Measured properties

composition, source, density [g/cm³]
"CdS (P63mc, greenockite)", lab-measured, 4.8
"MgB4O5(OH)4(H2O)7 (P-1, hungchaoite, X-ray density)", lab-measured, 1.705
K2SnF6(H2O) (monoclinic), lab-measured, 3.05
"Al2SiO5 (andalusite, printed as specific gravity)", lab-measured, 3.18
"Na0.1K0.9Cl (directly measured bulk density, includes Schottky defects)", lab-measured, 1.9964
"Pb(OH)Cl (laurionite, specific gravity)", lab-measured, 6.24
Ni3P, lab-measured, 7.833
"Ca5In2Sb6 (orthorhombic, X-ray density)", lab-measured, 4.87